The band gap of U3Ni3Sb4 is about 0.27 eV.

Uranous oxide (UO2) is characterized by a band gap of around 2.1 eV.